Laboratory data

By experiment, one obtains for Na2Al2Si3O10(H2O)2 (at 589 nm, natrolite, anisotropic crystal) a refractive index of 1.5. Measurements on LiRbB4O7 (at 400.5 nm, greatest principal value, 298 K) yield a refractive index of 1.6. Measurements on KH2PO4 yield a refractive index of 1.5. By experiment, one obtains for HgS (at 762 nm, cinnabar, along c) a refractive index of 3.1. Measurements on CaAl2Si6O16(H2O)5 (epistilbite, red light, least principal value) yield a refractive index of 1.5. By experiment, one obtains for Na3PO4(H2O)12 (P-3c1, at 589 nm, in the basal plane) a refractive index of 1.4. By experiment, one obtains for CaTiSiO5 (at 589 nm, titanite, mean index) a refractive index of 2. By experiment, one obtains for Cu(UO2)2(PO4)2(H2O)8 (at 650 nm, torbernite, air dried to 8 H2O, along c) a refractive index of 1.6.